Laboratory data

Task: give the experimental result for La1.90Sr0.10Cu0.99Mn0.01O4 (approximate diamagnetic onset, gradual transition).
Answer: superconducting temperature 18 K

Task: give the experimental result for Nb55Mo25Si20 (amorphous, melt-quenched amorphous alloy).
Answer: superconducting temperature 5.3 K

Task: give the experimental result for Be8Nb5Zr2.
Answer: superconducting temperature 5.2 K

Task: give the experimental result for Tl2Ba2Ca0.8Y0.2Cu1.92Co0.08O8 (ceramic, Tl-2212, nominal cations).
Answer: superconducting temperature 59 K

Q: What superconducting temperature has been measured for TaSSe (1T)?
A: 3.5 K.

Q: What superconducting temperature has been measured for Bi (film, approximate, depends on film formation temperature)?
A: 6 K.

Task: give the experimental result for Sn (unstrained).
Answer: superconducting temperature 3.72 K

Task: give the experimental result for UPd2Al3 (hexagonal).
Answer: superconducting temperature 1.8 K

Task: give the experimental result for V3Al (Pm-3n, film, A15).
Answer: superconducting temperature 12 K

Q: What superconducting temperature has been measured for AuIn2 (Fm-3m, CaF2 type)?
A: 0.21 K.

Task: give the experimental result for BaTi2(Sb0.65Bi0.35)2O (broad transition, entropy-conservation midpoint).
Answer: superconducting temperature 1.45 K

Q: What superconducting temperature has been measured for ZnNNi3 (cubic anti-perovskite, approximate)?
A: 3 K.

Q: What superconducting temperature has been measured for Ir2Y3 (Rh2Y3 type)?
A: 1.61 K.

Task: give the experimental result for Pd1.75Te2 (P-3m1, C6, unannealed).
Answer: superconducting temperature 1.93 K

Task: give the experimental result for Tl1.97Ba2CuO5.70 (polycrystal, as quenched).
Answer: superconducting temperature 55 K

Task: give the experimental result for La0.85Sr0.15FeAsO.
Answer: superconducting temperature 25 K

Task: give the experimental result for Mo (crystalline state, not necessarily single crystal).
Answer: superconducting temperature 0.915 K

Q: What superconducting temperature has been measured for La0.75Y0.25 (La type, hexagonal)?
A: 2.5 K.

Q: What superconducting temperature has been measured for Cu0.08TiSe2 (P-3m1, 1T, Cu-doped TiSe2)?
A: 4 K.

Q: What superconducting temperature has been measured for Tl2Ba2Ca2Cu3O10 (oxygen content 10-x)?
A: 125 K.

Task: give the experimental result for HgBa2CaCu2O6 (Hg-1212, optimum value).
Answer: superconducting temperature 128 K

Q: What superconducting temperature has been measured for C6K (metastable phase from high-pressure synthesis)?
A: 1.5 K.

Task: give the experimental result for Nb0.929Ga0.071 (polycrystal, Nb-base solid solution, cold-drawn wire, 5.4 wt.% Ga).
Answer: superconducting temperature 7 K

Task: give the experimental result for BaPb0.7Bi0.3O3 (film, epitaxial single-crystal film on (100) SrTiO3).
Answer: superconducting temperature 10 K

Q: What superconducting temperature has been measured for CeCu2Si2?
A: 0.5 K.

Task: give the experimental result for ErRh4B4.
Answer: superconducting temperature 8.5 K

Q: What superconducting temperature has been measured for Nb0.6Ti0.4?
A: 10.6 K.

Task: give the experimental result for YBa2Cu3O7 (film, (110)-oriented film, 60 nm thick).
Answer: superconducting temperature 88 K

Task: give the experimental result for LaMo6Se8 (Chevrel phase, upper end of transition width, zero pressure).
Answer: superconducting temperature 11.39 K

Q: What superconducting temperature has been measured for SrTiO3 (5e+19 carriers per cm³, La-doped n-type, optimum of superconducting dome)?
A: 0.44 K.

Q: What superconducting temperature has been measured for Ti (polycrystal, 99.999% pure, as rolled)?
A: 0.5113 K.

Q: What superconducting temperature has been measured for Ta2PdS5?
A: 6 K.